By experiment, one obtains for Si (intrinsic, single-negative-vacancy component, for As) an activation energy of diffusion of 4.1 eV. By experiment, one obtains for MgO (periclase, self-diffusion, for O) an activation energy of diffusion of 2.71 eV. Measurements on Pb (for Cd) yield an activation energy of diffusion of 0.923 eV. Measurements on Si (activation energy of oxygen stress-induced reorientation (relaxation peak), for O) yield an activation energy of diffusion of 2.55 eV. By experiment, one obtains for GaAs (for S, 1173 to 1473 K) an activation energy of diffusion of 2.6 eV. By experiment, one obtains for GaSb (for Zn, 783 to 873 K) an activation energy of diffusion of 2 eV. By experiment, one obtains for KCl (high-temperature region, for Ar) an activation energy of diffusion of 0.38 eV. Measurements on Cu (for Cu) yield an activation energy of diffusion of 2.1379 eV.